Experimental results

| formula | refractive index, lab-measured |
|---|---|
| ZrO2 (P21/c, at 589 nm, baddeleyite, natural mineral, 2.4 wt% HfO2, least principal value) | 2.21 |
| Al2O3 (at 546 nm, sapphire, in the basal plane) | 1.771 |